Measurements on GaN (P63mc, wurtzite, B exciton, low temperature) yield an exciton binding energy of 24.7 meV.